Measured properties

Researchers measured Ag2MnGeTe4 (polycrystal, orthorhombic, ordered zinc-blende form) and found that its unit cell is a = 12.307 Å, b = 4.107 Å, c = 5.752 Å.
Researchers measured FeRhCu0.0833 (Pm-3m, CsCl-type) and found that its unit cell is a = 2.989 Å.
Researchers measured LiAlO2 (β, monoclinic) and found that its unit cell is a = 8.147 Å, b = 7.941 Å, c = 6.303 Å.
When FeScSi2 is measured, the unit cell is a = 5.115 Å, b = 18.929 Å, c = 14.298 Å.
Researchers measured Ba((UO2)(PO4))2(H2O)10 (P4/ncc, uranocircite) and found that its unit cell is a = 7.02 Å, c = 20.58 Å.
When La0.8Ca0.2Mn0.95O3 (ceramic, orthorhombic, nominal composition) is measured, the unit cell is a = 5.513 Å, b = 5.5 Å, c = 7.777 Å.
Researchers measured KCl and found that its unit cell is a = 6.295 Å.
When Nd2Co2Ga (Mo2NiB2 type) is measured, the unit cell is a = 5.484 Å, b = 8.586 Å, c = 4.159 Å.
When Cs3Fe2F9 (P63/mmc, Cs3Fe2F9 type) is measured, the unit cell is a = 6.345 Å, c = 14.82 Å.
Researchers measured PaC and found that its unit cell is a = 5.057 Å.
Researchers measured PbAl2(CO3)2(OH)4(H2O) (dundasite) and found that its unit cell is a = 9.08 Å, b = 16.37 Å, c = 5.62 Å.
Researchers measured Mg2Al4Si5O18 (α-cordierite (indialite), hexagonal) and found that its unit cell is a = 9.769 Å, c = 9.337 Å.
When Fe15.3Mn1.7Gd2 (R-3m, powder, Th2Zn17 type) is measured, the unit cell is a = 8.525 Å, c = 12.423 Å.
Researchers measured Ni0.75In0.16As0.09 (τ, cubic, average composition, quenched from 600 C) and found that its unit cell is a = 5.844 Å.
Researchers measured Hf46Rh54 (CsCl type, tetragonally distorted) and found that its unit cell is a = 3.268 Å, c = 3.15 Å.
Researchers measured H0.05WO3 (tetragonal) and found that its unit cell is a = 5.228 Å, c = 3.881 Å.
When AuCu (P4/mmm, L1o) is measured, the unit cell is a = 3.955 Å, c = 3.66 Å.
Researchers measured LaScO3 (film, orthorhombic, epitaxial twinned film on SrTiO3(100), a and b not resolved) and found that its unit cell is b = 5.84 Å.
Researchers measured DySBr (powder, FeOCl type) and found that its unit cell is a = 5.35 Å, b = 4.02 Å, c = 8.08 Å.
Researchers measured EuSe (298 K) and found that its unit cell is a = 6.191 Å.
Researchers measured LaAs (cubic) and found that its unit cell is a = 6.137 Å.
When YOs4P12 (Im-3, filled skutterudite) is measured, the unit cell is a = 8.062 Å.
Researchers measured Zr5Si3 (hexagonal) and found that its unit cell is a = 7.886 Å.
Researchers measured K3PO4 (cubic) and found that its unit cell is a = 8.111 Å.